[lab-measured] LiNbO3 (at 589 nm, trigonal, in the basal plane): refractive index = 2.29
[lab-measured] Co3(AsO4)2(H2O)8 (at 589 nm, erythrite, middle principal value): refractive index = 1.662
[lab-measured] CaMg0.82Fe0.18(CO3)2 (R-3, at 589 nm, dolomite, in the basal plane): refractive index = 1.6983
[lab-measured] GaAs (at 12000 nm): refractive index = 3.266
[lab-measured] MgAl2O4 (Fd-3m, at 4000 nm, spinel): refractive index = 1.641
[lab-measured] YbSiO3 (at 589 nm, greatest principal value): refractive index = 1.77
[lab-measured] TeO2 (at 589 nm, greatest principal value): refractive index = 2.43
[lab-measured] C0.88H0.12 (amorphous, film, at 2000 nm, a-C:H, 80% sp3): refractive index = 2.01
[lab-measured] CaAl2Si2O8 (at 589 nm, anorthite, anisotropic crystal): refractive index = 1.5832
[lab-measured] HgS (at 589 nm, red, hexagonal, higher of two listed values): refractive index = 3.2
[lab-measured] PbCuSO4(OH)2 (at 589 nm, linarite, least principal value): refractive index = 1.809
[lab-measured] Li2SO4(H2O) (at 589 nm, monoclinic, middle principal value): refractive index = 1.4765